formula, source, standard entropy [J/(mol K)]
"CaC2 (CaC2 type, 298 K)", lab-measured, 70.3
ThRh5 (298 K), lab-measured, 199.8